Laboratory data

formula & method & melting point [°C] \\
\hline
TaB2 & experiment & 3090 \\
Ag2Mo2O7 & experiment & 516 \\
WC (average value) & experiment & 2870 \\
N2H5Br (solid) & experiment & 86 \\
Rb (cubic) & experiment & 39 \\
Ag (polycrystal, interconnect wire) & experiment & 961 \\
ZrN & experiment & 2930 \\
Lu3Al5O12 (Ia-3d, garnet, Pr-doped scintillator) & experiment & 2020 \\